When Ti5O9 (triclinic, 298 K) is measured, the unit cell is c = 8.865 Å.

Researchers measured Zr (P63/mmc, hcp, 298 K) and found that its unit cell is a = 3.24 Å, c = 5.15 Å.

When Pb2.70Sb1.29S4Te1.62 (triclinic) is measured, the unit cell is a = 5.893 Å, b = 5.9 Å, c = 15.191 Å.

When Co(NH3)6(SO4)(ClO4) (K2PtCl6 type) is measured, the unit cell is a = 10.95 Å.

Researchers measured Pr6Ge3S14 (hexagonal, Dy6Ge2.5S14 type) and found that its unit cell is a = 10.19 Å, c = 5.76 Å.

Researchers measured Zn7Cu(OH)13(SiO(OH)3)(SO4) (P3, bechererite) and found that its unit cell is a = 8.319 Å, c = 7.377 Å.

When CuGaSnS4 (orthorhombic) is measured, the unit cell is a = 13.954 Å, b = 8.886 Å, c = 6.476 Å.

Researchers measured HoMnO3 and found that its unit cell is a = 5.255 Å, b = 5.831 Å, c = 7.354 Å.

Researchers measured TmNi4B (P6/mmm, 298 K) and found that its unit cell is a = 4.96 Å, c = 6.917 Å.

When MnAl4 is measured, the unit cell is a = 28.41 Å, c = 12.38 Å.

Researchers measured TiGe2 (C54) and found that its unit cell is a = 8.6 Å, b = 5.03 Å, c = 8.87 Å.

When PaCl5 (monoclinic) is measured, the unit cell is a = 8 Å, b = 11.42 Å, c = 8.43 Å.

Researchers measured NaUF6 (R-3, powder, α, rhombohedral, LiSbF6 type) and found that its unit cell is a = 5.596 Å, c = 15.526 Å.

Researchers measured Cs2Ti(S2O7)3 (P-3) and found that its unit cell is a = 17.273 Å, c = 11.315 Å.

When Mg4Zn7 (B2/m setting, unique axis c, gamma 102.5 deg) is measured, the unit cell is a = 25.96 Å, b = 14.28 Å, c = 5.24 Å.

When K2Se (cF12) is measured, the unit cell is a = 7.69 Å.

When NiO (Fm-3m, NaCl type) is measured, the unit cell is a = 4.2 Å.

Researchers measured Rh2NiSn (298 K) and found that its unit cell is a = 6.136 Å.

Researchers measured Cd2.0Pb8.0(PO4)6(OH)2 (P63/m, apatite) and found that its unit cell is a = 9.741 Å, c = 7.252 Å.

When InN (P63mc, wurtzite, 300 K) is measured, the unit cell is a = 3.55 Å.

Researchers measured Nd5Fe2B6H6.3 (R-3m, 298 K) and found that its unit cell is a = 5.456 Å, c = 24.94 Å.

When CaB2Si2O8 (danburite) is measured, the unit cell is a = 8.048 Å, b = 8.763 Å, c = 7.731 Å.

Researchers measured HgGa2Se4 (tetragonal, ordered phase) and found that its unit cell is a = 5.72 Å, c = 10.762 Å.

When Li3AlP2 (orthorhombic) is measured, the unit cell is c = 11.731 Å.

When Ba2Mo15Se19 (R-3c, In2Mo15Se19 type) is measured, the unit cell is a = 9.82 Å, c = 57.54 Å.

Researchers measured ZnCl2 (I-42d, α) and found that its unit cell is a = 5.4 Å, c = 10.35 Å.

When Yb(OH)3 (hexagonal) is measured, the unit cell is a = 6.21 Å, c = 3.46 Å.

Researchers measured Cu2CdSiS4 (wurtz-stannite, 300 K) and found that its unit cell is a = 7.606 Å, b = 6.488 Å, c = 6.256 Å.

Researchers measured MoSi2 (I4/mmm, C11b) and found that its unit cell is a = 3.19 Å, c = 7.83 Å.

Researchers measured Li2Se (Fm-3m, antifluorite) and found that its unit cell is a = 6.005 Å.

When SmS (Fm-3m, NaCl type, semiconducting Sm2+ phase) is measured, the unit cell is a = 5.97 Å.

When Sr(Cr0.5W0.5)O3 ((NH4)3FeF6 type) is measured, the unit cell is a = 7.82 Å.